Reported measurements

[lab-measured] CdTe (surface related effects, for Cu): diffusion prefactor D0 = 8.2e-08 cm²/s
[lab-measured] Nb (α phase (H in solid solution), for H, 233 to 833 K): diffusion prefactor D0 = 0.00054 cm²/s
[lab-measured] SiO2 (amorphous, fused silica, Ilmenau silica glass, homogeneous region, for Na, 1073 to 1373 K): diffusion prefactor D0 = 0.0341 cm²/s
[lab-measured] Co (polycrystal, ferromagnetic range, for Mn, 1133 to 1378 K): diffusion prefactor D0 = 0.0315 cm²/s
[lab-measured] Fe (polycrystal, γ, for C, 1073 to 1673 K): diffusion prefactor D0 = 0.15 cm²/s
[lab-measured] Ta (dilute limit, below 250 K, for H): diffusion prefactor D0 = 2.8e-06 cm²/s
[lab-measured] Al (interdiffusion, 0 to 0.2 at% Cu, for Cu, 778 to 908 K): diffusion prefactor D0 = 0.29 cm²/s
[lab-measured] Zr (P63/mmc, alpha, for O): diffusion prefactor D0 = 3.58 cm²/s